| composition | hole mass [m_e], experimental |
|---|---|
| CdTe (F-43m, zincblende) | 0.66 |
| ZnAs2 (monoclinic) | 2.45 |